Experimental results

Au0.21Cu0.79 (interdiffusion, for Cu, 659 to 827 K) was studied experimentally, and its diffusion prefactor D0 equals 6.092 cm²/s.
CaMgSi2O6 (diopside, QFM oxygen buffer, for Dy, in the basal plane) was studied experimentally, and its diffusion prefactor D0 equals 4.9 cm²/s.
Ni (for Al, 1373 to 1578 K) was studied experimentally, and its diffusion prefactor D0 equals 1.87 cm²/s.
W (α, chemical diffusion, 5 at% Ru, from highest temperatures, for Ru, 1573 to 2298 K) was studied experimentally, and its diffusion prefactor D0 equals 0.0055 cm²/s.
As measured, Cu2O (in growing oxide scale on Cu, with vacancy concentration gradient, for Cu, 1073 to 1273 K) is found to have a diffusion prefactor D0 of 0.0358 cm²/s.
Zr0.974Cr0.026 (for Cr, 1233 to 1373 K) was studied experimentally, and its diffusion prefactor D0 equals 0.19 cm²/s.
Bi2Te3 (C33, for Cu, along c, 473 to 773 K) was studied experimentally, and its diffusion prefactor D0 equals 0.071 cm²/s.
As measured, GaAs (undoped, intrinsic, As-rich (about 1 atm As), for Ga) is found to have a diffusion prefactor D0 of 0.64 cm²/s.
As measured, Pu0.2Zr0.8 (εβ, intrinsic diffusion in concentration gradient, for Zr, 1023 to 1173 K) is found to have a diffusion prefactor D0 of 0.8 cm²/s.
As measured, Pb (chemical diffusion, dilute solute, for Cd, 440 to 525 K) is found to have a diffusion prefactor D0 of 0.00185 cm²/s.
Ti0.95U0.05 (γ, chemical interdiffusion, for Ti-U, 1223 to 1348 K) was studied experimentally, and its diffusion prefactor D0 equals 0.00046 cm²/s.
KAlSi3O8 (orthoclase, Or94 composition, for K, 873 to 1073 K) was studied experimentally, and its diffusion prefactor D0 equals 16.1 cm²/s.
Zr (polycrystal, β, for Sn) was studied experimentally, and its diffusion prefactor D0 equals 0.005 cm²/s.
U (polycrystal, gamma, for Zr, 1073 to 1273 K) was studied experimentally, and its diffusion prefactor D0 equals 0.00039 cm²/s.
As measured, NiO (Fm-3m, rock-salt, in air, for Ni) is found to have a diffusion prefactor D0 of 0.015 cm²/s.
Er (for Er) was studied experimentally, and its diffusion prefactor D0 equals 4.51 cm²/s.
As measured, Si (substitutional Ni, limited validity, for Ni, 723 to 1073 K) is found to have a diffusion prefactor D0 of 0.1 cm²/s.
Zr (polycrystal, for Cr, 1218 to 1518 K) was studied experimentally, and its diffusion prefactor D0 equals 0.00453 cm²/s.
Ca (for C, 773 to 1073 K) was studied experimentally, and its diffusion prefactor D0 equals 0.0027 cm²/s.
Cu (for Cu, 971 to 1334 K) was studied experimentally, and its diffusion prefactor D0 equals 0.78 cm²/s.
Si (for Pd, 1223 to 1373 K) was studied experimentally, and its diffusion prefactor D0 equals 0.08 cm²/s.
Ce (polycrystal, γ, for Ag, 853 to 968 K) was studied experimentally, and its diffusion prefactor D0 equals 0.025 cm²/s.
Mo (chemical diffusion, for H, 1173 to 1773 K) was studied experimentally, and its diffusion prefactor D0 equals 0.01 cm²/s.
ZnO (deuterium, trap-limited diffusion model, hydrothermal ZnO, for H, 573 to 673 K) was studied experimentally, and its diffusion prefactor D0 equals 0.025 cm²/s.
As measured, Nb0.357Ti0.643 (polycrystal, for Nb, 1223 to 1784 K) is found to have a diffusion prefactor D0 of 0.298 cm²/s.
As measured, Si (for Li, 298 to 1623 K) is found to have a diffusion prefactor D0 of 0.0025 cm²/s.
As measured, Pt (for Pt, 850 to 1265 K) is found to have a diffusion prefactor D0 of 0.05 cm²/s.
As measured, Fe0.8155Cr0.1845 (for Cr, 1173 to 1673 K) is found to have a diffusion prefactor D0 of 0.46 cm²/s.
Ti3Al (α2, Ti-(25-35) at.% Al, for Ti) was studied experimentally, and its diffusion prefactor D0 equals 0.224 cm²/s.
MgO (for O) was studied experimentally, and its diffusion prefactor D0 equals 0.00019 cm²/s.
UO2 (in hydrogen, for U, 1723 to 1973 K) was studied experimentally, and its diffusion prefactor D0 equals 4e-07 cm²/s.
As measured, Si (interstitial solute, for He) is found to have a diffusion prefactor D0 of 0.00051 cm²/s.